Reported measurements

By experiment, one obtains for ZrFe1.98Al0.02 (Fd-3m, C15 (MgCu2 type), 293 K) a unit cell of a = 7.08 Å.
Measurements on WO2 (powder, commercial powder) yield a unit cell of a = 5.57 Å, b = 4.9 Å, c = 5.66 Å.
By experiment, one obtains for Te (P3121, hexagonal) a unit cell of a = 4.46 Å, c = 5.93 Å.
By experiment, one obtains for Li2B4O7 (I41cd, diomignite) a unit cell of a = 9.47 Å, c = 10.28 Å.
Measurements on ZnNiMnO4 (spinel) yield a unit cell of a = 8.31 Å.
Measurements on CdIn2Se4 (I-4, β) yield a unit cell of a = 5.81 Å, c = 11.62 Å.
Measurements on Fe (Im-3m, δ (bcc), high-temperature phase) yield a unit cell of a = 2.94 Å.
Measurements on S (orthorhombic (rhombic sulfur), 298 K) yield a unit cell of a = 10.47 Å, b = 12.87 Å, c = 24.49 Å.
Measurements on KMnF3 (perovskite, cubic or pseudocubic perovskite cell) yield a unit cell of a = 4.19 Å.
By experiment, one obtains for LiNO3 (R-3c, G0_1 type) a unit cell of a = 4.68 Å, c = 15.23 Å.
Measurements on Al2S3 (I41/amd, δ, tetragonal defect spinel type, high-pressure phase) yield a unit cell of a = 7.03 Å, c = 29.82 Å.
Measurements on MgCe (Pm-3m, CsCl type) yield a unit cell of a = 3.9 Å.
By experiment, one obtains for Ti5S8 (R-3m, 12-layer rhombohedral) a unit cell of a = 3.42 Å, c = 34.36 Å.
Measurements on La2CaB10O19 yield a unit cell of a = 11.04 Å, b = 6.56 Å, c = 9.13 Å.
Measurements on Zn5In2S8 (hexagonal) yield a unit cell of a = 3.86 Å.
Measurements on Fe2(SeO3)3(H2O)6 (mandarinoite) yield a unit cell of a = 16.81 Å, b = 7.88 Å, c = 10.02 Å.